[experimental] Al2O3 (corundum, natural, impure): melting point = 2050 °C
[experimental] Mn3Si (Im-3m, cubic, disordered alpha-Fe type, incongruent): melting point = 1080 °C
[experimental] NbI4 (γ, incongruent): melting point = 530 °C
[experimental] SrF2: melting point = 1480 °C
[experimental] Rb: melting point = 39 °C
[experimental] NaAlSiO4 (α-carnegieite): melting point = 1530 °C
[experimental] Al2Te3 (hexagonal, approximate): melting point = 895 °C
[experimental] K7Nd3(SO4)8 (α, congruent, approximate): melting point = 1070 °C
[experimental] PbCl4 (approximate freezing point): melting point = -15 °C
[experimental] ZrC: melting point = 3530 °C
[experimental] NdB6 (Pm-3m, CaB6 type): melting point = 2610 °C
[experimental] TiCl4(POCl3)2: melting point = 107 °C
[experimental] TiN (N2 liberated on melting): melting point = 2930 °C
[experimental] KPb2Cl5: melting point = 432 °C
[experimental] (BBr2N3)3: melting point = 94 °C
[experimental] Tl2Ge2S5 (congruent): melting point = 595 °C
[experimental] SiO2 (β-cristobalite, approximate): melting point = 1710 °C
[experimental] MnB4 (monoclinic): melting point = 2160 °C
[experimental] NiAl2O4: melting point = 2100 °C
[experimental] NaHg2: melting point = 346 °C
[experimental] Re3W2: melting point = 3010 °C
[experimental] Sb (trigonal): melting point = 630 °C
[experimental] UO2 (loses oxygen on melting, uncertainty 100 C): melting point = 2800 °C
[experimental] SrCl2 (cubic): melting point = 874 °C
[experimental] Ti0.9Os0.1 (Im-3m, bcc (β), congruent minimum, composition approximate): melting point = 1610 °C
[experimental] Pt3Sb2 (incongruent, peritectic): melting point = 732 °C
[experimental] Be2C: melting point = 2150 °C
[experimental] Na2Se5: melting point = 158 °C
[experimental] Tm2O3: melting point = 2340 °C
[experimental] Na2S (anhydrous): melting point = 1180 °C
[experimental] PbS (Fm-3m, halite): melting point = 1120 °C
[experimental] NiSi2: melting point = 990 °C